Values from experiment

Hg0.775Cd0.225Te (F-43m, zincblende, 77 K) was studied experimentally, and its electron mobility equals 100000 cm²/(V s). As measured, InP (2e+08 carriers per cm³, Fe-doped, semi-insulating, unirradiated, 298 K) is found to have an electron mobility of 1700 cm²/(V s). As measured, SnO2 (film, 4.2e+15 carriers per cm³, 2.5% Mg-doped, n-type, 50 nm film, Hall) is found to have an electron mobility of 20.35 cm²/(V s). CdS (film, 1.5e+19 carriers per cm³, Cl-doped, H2-annealed 200 C 60 min, Hall, 298 K) was studied experimentally, and its electron mobility equals 9.3 cm²/(V s). InAs (highest value obtained, drift, 300 K) was studied experimentally, and its electron mobility equals 33000 cm²/(V s). SiC (R3m, 1e+17 carriers per cm³, 15R, 600 K) was studied experimentally, and its electron mobility equals 80 cm²/(V s). As measured, CdSe (film, n-type, electrodeposited film annealed in air at 340 C, 298 K) is found to have an electron mobility of 1.93 cm²/(V s). FeS2 (synthetic, 300 K) was studied experimentally, and its electron mobility equals 230 cm²/(V s). Ga0.47In0.53As (zincblende) was studied experimentally, and its electron mobility equals 13800 cm²/(V s). InSb (film, n-type, S-implanted, annealed 510 C 30 s, residual implant damage, on GaAs, Hall, 77 K) was studied experimentally, and its electron mobility equals 11200 cm²/(V s). Si (n-type, ohmic (low-field) conductivity mobility, donor density 2.75e14 cm-3, 75% ionized, along [111], 77 K) was studied experimentally, and its electron mobility equals 17500 cm²/(V s). As measured, Al68Cu17Ru15 (quasicrystal, low-temperature limit, single-band analysis, Hall) is found to have an electron mobility of 2.34 cm²/(V s). As measured, GaAs (film, high-purity epitaxial, before conducting inhomogeneities introduced, Hall, 300 K) is found to have an electron mobility of 7400 cm²/(V s). As measured, Si (approximate, depends on doping and preparation) is found to have an electron mobility of 1400 cm²/(V s). As measured, AlP (F-43m, zincblende, intrinsic, 300 K) is found to have an electron mobility of 80 cm²/(V s). KTaO3 (perovskite, 1273 K) was studied experimentally, and its electron mobility equals 0.5 cm²/(V s).